Measured properties

- SnSe: cohesive energy (measured) 619 kJ/mol
- Rh (heat of sublimation): cohesive energy (measured) 560.9 kJ/mol
- Eu (enthalpy of atomisation): cohesive energy (measured) 175.3 kJ/mol
- Fe (enthalpy of atomization from standard state, 298 K): cohesive energy (measured) 415 kJ/mol
- Mn (enthalpy of atomisation at 298.15 K, 298.15 K): cohesive energy (measured) 280.7 kJ/mol
- C (graphite, standard enthalpy of atomisation, 298 K): cohesive energy (measured) 716.68 kJ/mol
- Be (sublimation enthalpy at 298.15 K, 298 K): cohesive energy (measured) 322 kJ/mol
- Ba (atomisation enthalpy from standard state): cohesive energy (measured) 177.8 kJ/mol
- Ir (heat of sublimation, 298 K): cohesive energy (measured) 670 kJ/mol
- Cd (atomisation enthalpy at 298 K, 298 K): cohesive energy (measured) 112 kJ/mol
- C (standard enthalpy of atomisation, 298 K): cohesive energy (measured) 717 kJ/mol
- Ca (enthalpy of atomization from standard state, 298 K): cohesive energy (measured) 178 kJ/mol